Reported measurements

compound, source, saturation moment per atom [μB]
"Tb (α', along b, 0 K)", measured, 9.34
GdCo3B2, measured, 1.07